Laboratory data

According to lab measurements, Mn0.50Rh0.50 (for Mn) has an effective paramagnetic moment of 3.82 μB.
In the laboratory, Pd0.951Mn0.049 (polycrystal, fit up to 40 K, for Mn) shows an effective paramagnetic moment of 7.6 μB.
In the laboratory, Tm2(SO4)3(H2O)8 (for Tm, 300 K) shows an effective paramagnetic moment of 7.1 μB.
According to lab measurements, K2NiF4 (room-temperature effective moment, reduced by strong antiferromagnetic interaction, for Ni, 298 K) has an effective paramagnetic moment of 2 μB.
According to lab measurements, Na3Co(NO2)6 (for Co) has an effective paramagnetic moment of 0.57 μB.
According to lab measurements, CuSO4(H2O)5 (for Cu, along perpendicular to tetragonal axis of Cu octahedron) has an effective paramagnetic moment of 1.8 μB.
In the laboratory, KEr(MoO4)2 (fit over 20-300 K, for Er, along c) shows an effective paramagnetic moment of 8.7 μB.
In the laboratory, Cr(NH3)6I2 (for Cr, 90 K) shows an effective paramagnetic moment of 4.91 μB.
In the laboratory, ErRh4B4 (Curie-Weiss fit up to 300 K, for Er) shows an effective paramagnetic moment of 9.6 μB.
According to lab measurements, ErH2 (polycrystal, for Er) has an effective paramagnetic moment of 9.75 μB.
According to lab measurements, Sm2(SO4)3(H2O)8 (from room-temperature susceptibility, Curie law without Weiss constant, for Sm, 298 K) has an effective paramagnetic moment of 1.53 μB.
In the laboratory, PrBa2Cu3O7 (Pmmm, powder, orthorhombic, oxygen partly redistributed to O(5) site, for Pr) shows an effective paramagnetic moment of 2.975 μB.
In the laboratory, PuH2 (Fm-3m, CaF2 type, for Pu) shows an effective paramagnetic moment of 0.96 μB.
According to lab measurements, Fe7S8 (ordered NiAs type, for Fe) has an effective paramagnetic moment of 5.93 μB.
In the laboratory, MnF3 (for Mn, 298 K) shows an effective paramagnetic moment of 5 μB.
In the laboratory, CePt2 (for Ce) shows an effective paramagnetic moment of 2.33 μB.
In the laboratory, PrBa2Cu3O6.4 (ceramic, tetragonal, modified Curie-Weiss fit above 40 K, for Pr) shows an effective paramagnetic moment of 3.1 μB.
According to lab measurements, NiCl2 (for Ni) has an effective paramagnetic moment of 3.17 μB.
According to lab measurements, ZrCl2 (from susceptibility at 300 K, strong antiferromagnetic interactions, for Zr, 300 K) has an effective paramagnetic moment of 0.6 μB.
In the laboratory, Fe0.996S (NiAs type, for Fe) shows an effective paramagnetic moment of 5.5 μB.
In the laboratory, Cr(NH3)5I2 (for Cr, 295 K) shows an effective paramagnetic moment of 4.87 μB.
According to lab measurements, UPd2Al3 (Curie-Weiss fit above 150 K, for U) has an effective paramagnetic moment of 3.6 μB.
According to lab measurements, Rb2CuF4 (from Curie-Weiss law, for Cu) has an effective paramagnetic moment of 1.99 μB.
According to lab measurements, Gd (Curie-Weiss fit above Curie temperature, for Gd) has an effective paramagnetic moment of 7.98 μB.
In the laboratory, Sr2CoSbO6 (ordered double perovskite, approximate, almost no oxygen deficiency, for Co) shows an effective paramagnetic moment of 5 μB.
According to lab measurements, ErMn2 (P63/mmc, hexagonal Laves C14, for Er) has an effective paramagnetic moment of 9.56 μB.
In the laboratory, Na5V3F14 (powder, for V) shows an effective paramagnetic moment of 2.55 μB.
In the laboratory, K2Cu(SO4)2(H2O)6 (perpendicular component, anisotropic, for Cu, along perpendicular to tetragonal axis of Cu complex, 300 K) shows an effective paramagnetic moment of 1.81 μB.
In the laboratory, K2RuCl6 (for Ru, 90 K) shows an effective paramagnetic moment of 1.63 μB.
In the laboratory, BaRuF6 (for Ru) shows an effective paramagnetic moment of 2.8 μB.
According to lab measurements, VBr2 (for V) has an effective paramagnetic moment of 4.3 μB.
According to lab measurements, Cr2O3 (rhombohedral, for Cr) has an effective paramagnetic moment of 3.73 μB.